Experimental results

## Na0.76Ca0.24Al1.24Si2.76O8 (plagioclase, displacement along [1-10], along [110])
Lab-measured results
transverse speed of sound: 3.72 km/s

## K2.8Li1.55Nb5.11O15 (tetragonal, Hill average of single-crystal constants, adiabatic, 298 K)
Lab-measured results
transverse speed of sound: 3.842 km/s

## KCl (isotropic average from single-crystal constants, 800 K)
Lab-measured results
transverse speed of sound: 1.9 km/s

## AgCl (Fm-3m, rock salt, Hill average of single-crystal elastic constants, 295 K)
Lab-measured results
transverse speed of sound: 1.194 km/s